CsInSn₂S₆ is a semiconductor with a forbidden gap of 2.47 eV. E_g(Li₂In₂GeS₆) = 3.45 eV. For InTl, the forbidden gap is zero. Thallium indium sulfide is a semiconductor. Its forbidden gap is about 2.2 eV. The forbidden gap is 1.25 eV in indium(II) selenide, against 0.23 eV in Ga0.2In0.8Sb.